Values from experiment

formula, source, bond length [Å]
"BNS2Cl6 (P21/c, longest of four in BCl4 anion, for B-Cl)", lab-measured, 1.9
"TiTe2 (CdX2 type (layered), for Ti-Te)", lab-measured, 2.8